Laboratory data

Experiments find that Fe2TiO5 (at 670.8 nm, pseudobrookite, natural mineral, least principal value) has a refractive index of 2.38.